Measured properties

In the laboratory, YB66 (polycrystal, 200 g load) shows a Vickers hardness of 3860 kgf/mm².
In the laboratory, SiO2 shows a Vickers hardness of 1200 kgf/mm².
In the laboratory, RbCl (doped with 0.40 mol% Sr2+) shows a Vickers hardness of 17.82 kgf/mm².
According to lab measurements, CuSO4(H2O)5 (load 0.02 N, 10 s) has a Vickers hardness of 118.7 kgf/mm².
In the laboratory, TaSi2 (HV 0.10 (0.1 kgf load)) shows a Vickers hardness of 1250 kgf/mm².
In the laboratory, Fe3O4 (Fd-3m, magnetite, 100 g load, polished with diamond on lead lap) shows a Vickers hardness of 554 kgf/mm².
In the laboratory, NH4H2PO4 ((100) face) shows a Vickers hardness of 69 kgf/mm².
In the laboratory, Cu (approximate) shows a Vickers hardness of 37 kgf/mm².
According to lab measurements, Al0.3CoCrFeNi (fcc, arc-melted, uncoated, 298 K) has a Vickers hardness of 172 kgf/mm².
In the laboratory, Cu50Zr50 (amorphous) shows a Vickers hardness of 568 kgf/mm².
In the laboratory, UO2 (uraninite, natural mineral, mean of widely scattered values) shows a Vickers hardness of 765 kgf/mm².
According to lab measurements, Al2O3 (corundum) has a Vickers hardness of 2300 kgf/mm².